composition & method & unit cell \\
\hline
(NH4)Ga2Co(PO4)3(H2O)2 (monoclinic) & experiment & a = 13.323 Å, b = 10.245 Å, c = 8.886 Å \\
ZrB2 (hexagonal) & experiment & a = 3.15 Å, c = 3.53 Å \\
HgS (hypercinnabar (γ)) & experiment & a = 6.86 Å, c = 14.07 Å \\
TmFe6.1Ga5.9 (I4/mmm, ThMn12 type) & experiment & a = 8.604 Å, c = 5.07 Å \\